Experimental results

Measurements on LaNi5 (powder, minority phase in La-Mg-Ni alloy) yield a unit cell of a = 5.036 Å.

Measurements on Yb0.95Fe4Sb12 (filled skutterudite) yield a unit cell of a = 9.159 Å.

Measurements on GdMnB4 (YCrB4 type, 298 K) yield a unit cell of c = 3.464 Å.

Measurements on Ir4Ge5 yield a unit cell of a = 5.612 Å, c = 18.361 Å.

By experiment, one obtains for CrNH4HP3O10 (β) a unit cell of a = 12.051 Å, b = 8.436 Å, c = 9.204 Å.

By experiment, one obtains for Cs3Gd2(NH2)9 (P63/mmc) a unit cell of a = 7.153 Å, c = 17.93 Å.

By experiment, one obtains for Rb3As7 (Fm-3m, plastic, cF40, 673 K) a unit cell of a = 11.36 Å.

Measurements on SrTaO2N (I-42m, perovskite-related) yield a unit cell of a = 5.692 Å, c = 8.091 Å.

Measurements on Nb2C (γ, hcp) yield a unit cell of a = 3.128 Å.

By experiment, one obtains for CeRh (CrB type) a unit cell of a = 3.855 Å.

Measurements on K yield a unit cell of a = 5.2 Å.

By experiment, one obtains for UGaCo (P-62m, Fe2P type, 298 K) a unit cell of c = 3.933 Å.

By experiment, one obtains for FeV2O4 (Fd-3m, cubic spinel, 298 K) a unit cell of a = 8.454 Å.

By experiment, one obtains for TiAu4 (I4/m, NiMo4 type) a unit cell of c = 4.043 Å.

By experiment, one obtains for Cr3S4 (brezinaite) a unit cell of a = 5.96 Å, b = 3.425 Å, c = 11.27 Å.

By experiment, one obtains for Cd3N2 (Ia-3, anti-bixbyite type) a unit cell of a = 10.81 Å.